Experimental results

Ca0.925Th0.075F2.15 (Fm-3m, powder, fluorite-related) was studied experimentally, and its unit cell equals a = 5.521 Å.
Li5Fe7Ge8 (monoclinic) was studied experimentally, and its unit cell equals a = 8.74 Å, b = 5.04 Å, c = 14.84 Å.
As measured, H2O (ice XI, proton-ordered orthorhombic, 5 K) is found to have a unit cell of a = 4.465 Å, b = 7.859 Å, c = 7.292 Å.
As measured, Fe0.78Ge0.22 (polycrystal, bcc α, very weak B2 order, quenched from 950 C, then annealed 200 h at 380 C) is found to have a unit cell of a = 2.885 Å.